Reported measurements

| formula | melting point [°C], measured |
|---|---|
| KHSO4 (monoclinic) | 210 |
| CuBr | 500 |
| CdGe9Se10 (γ, incongruent) | 668 |
| InSb (F-43m, sphalerite) | 540 |